Values from experiment

compound	elastic constant C11 (experimental) [GPa]
CaF2 (Fm-3m, fluorite, adiabatic, 295.5 K)	165
GaAs	119
CeO2 (fluorite, 298 K)	403
CuGeO3 (300 K)	64
ZnS (cubic)	100
Be	299
Cr (adiabatic, 500 K)	346
LiIn	56
Co2Hf	256
CaF2 (cubic, 298 K)	165
GdAlO3 (orthorhombic perovskite, orthorhombic axes, Pbnm setting)	391
Y3Al5O12 (298 K)	334